Values from experiment

Q: What core-level binding energy has been measured for Li2Si2O5 (amorphous, O 1s, non-bridging oxygen, glass, for O)?
A: 530.7 eV.

Q: What core-level binding energy has been measured for MoO3 (film, orthorhombic, O 1s, C 1s at 284.95 eV, unetched surface, for O)?
A: 530.84 eV.

Task: give the experimental result for C (monolayer, graphene, C 1s, on Ni(111), bridge-top domains, for C).
Answer: core-level binding energy 284.8 eV

Task: give the experimental result for Al2O3 (R-3c, sapphire, 2p, for Al).
Answer: core-level binding energy 74.1 eV